Reported measurements

composition, source, refractive index
Ge, experimental, 3.98
"NH4NO3 (Pmmn, at 589 nm, orthorhombic, G0_11, least principal value)", experimental, 1.411
"KCl (at 615 nm, sylvite)", experimental, 1.4886
"Ca(UO2)2(PO4)2(H2O)2 (Pmmm, at 589 nm, meta-autunite (8 A hydrate), orthorhombic, in the basal plane)", experimental, 1.63
"InSb (F-43m, at 7870 nm, zinc-blende)", experimental, 4
LiNbO3 (at 1550 nm), experimental, 2.2
"TiO2 (I41/amd, at 589 nm, anatase)", experimental, 2.554
ZnS (film), experimental, 2.32